Experimental results

As measured, YBa2Cu3O6.72 (orthorhombic, as prepared under 1 atm O2) is found to have a unit cell of a = 3.82 Å, b = 3.89 Å, c = 11.66 Å. As measured, TaN (P6/mmm, B35 type) is found to have a unit cell of a = 5.19 Å, c = 2.91 Å. MnGa2O4 (Fd-3m, spinel, partly inverse, Mn0.80Ga0.20 on tetrahedral sites) was studied experimentally, and its unit cell equals a = 8.44 Å. Rb3W2Cl9 (K7_1) was studied experimentally, and its unit cell equals a = 7.25 Å, c = 16.98 Å. As measured, UB2C (powder, β, rhombohedral) is found to have a unit cell of a = 6.54 Å, c = 10.78 Å. As measured, CdPr2Se4 (I-43d, Th3P4 type) is found to have a unit cell of a = 8.92 Å. As measured, Ni12P5 (I4/m, powder, LT, Ni12P5 type, 298 K) is found to have a unit cell of c = 5.07 Å. As measured, LaNi2B2C (I4/mmm, 298 K) is found to have a unit cell of c = 9.86 Å. BaSe (Fm-3m, rock salt) was studied experimentally, and its unit cell equals a = 6.61 Å. As measured, YBa2Cu3O6.8 (powder, axes labelled with a > b; oxygen content approximate, annealed at 500 C and quenched) is found to have a unit cell of a = 3.89 Å, b = 3.82 Å. NH4H2AsO4 (I-42d, tetragonal) was studied experimentally, and its unit cell equals c = 7.75 Å. As measured, GdN (Fm-3m, NaCl type) is found to have a unit cell of a = 4.99 Å. As measured, VAl3 (I4/mmm, D0_22 type) is found to have a unit cell of c = 8.32 Å. As measured, Sn24As19.3I8 (clathrate type-I superstructure, space group unknown) is found to have a unit cell of a = 22.18 Å. Cu22Fe8Ge4S32 (cubic) was studied experimentally, and its unit cell equals a = 10.59 Å. As measured, Ti2Cu (I4/mmm, MoSi2 type) is found to have a unit cell of c = 10.79 Å. RbCl was studied experimentally, and its unit cell equals a = 6.55 Å. As measured, Rb2ZnCl4 (orthorhombic, average cell, neglecting structure modulation, 298 K) is found to have a unit cell of a = 7.28 Å, b = 12.73 Å, c = 9.26 Å. Gd2Fe15.5Cu1.5 (R-3m, powder, rhombohedral) was studied experimentally, and its unit cell equals a = 8.53 Å, c = 12.43 Å. Fe4W2C (cubic fcc) was studied experimentally, and its unit cell equals a = 11.04 Å. As measured, Ba(Zn0.5Os0.5)O3 ((NH4)3FeF6 type) is found to have a unit cell of a = 8.1 Å. Ca3Si2O7 (monoclinic) was studied experimentally, and its unit cell equals a = 10.56 Å, b = 8.88 Å, c = 7.86 Å. As measured, CaSiO3 (wollastonite 2M) is found to have a unit cell of a = 15.41 Å, b = 7.32 Å, c = 7.06 Å. Ni2SiAs (powder, Ni2SiP type) was studied experimentally, and its unit cell equals a = 6.27 Å, b = 5.02 Å, c = 14.48 Å. As measured, Ag8GeS6 (α, orthorhombic) is found to have a unit cell of a = 15.15 Å. As measured, CsFe(SO4)2(H2O)12 (Pa-3, β-alum, 15 K) is found to have a unit cell of a = 12.35 Å. Nb3Ge (Pm-3n, A15, neutron irradiated to 2.1e19 n/cm2, disordered) was studied experimentally, and its unit cell equals a = 5.16 Å. HoFe2H4.5 (powder) was studied experimentally, and its unit cell equals a = 7.88 Å. As measured, BN (F-43m, zincblende) is found to have a unit cell of a = 3.62 Å. Ag7SiS5I (cubic) was studied experimentally, and its unit cell equals a = 10.64 Å. As measured, FePd3 (Pm-3m, powder, AuCu3 type, partially ordered, 9% Pd on Fe sites) is found to have a unit cell of a = 3.85 Å. As measured, LuCoGa5 (P4/mmm, HoCoGa5 type) is found to have a unit cell of a = 4.15 Å, c = 6.71 Å.